Reported measurements

formula	melting point (lab-measured) [°C]
Fe2B (approximate)	1390
LiBH4 (P63mc, hexagonal)	280
Y3Al5O12 (garnet, Er-doped)	1965
GeBi4Te7 (reported as congruent)	574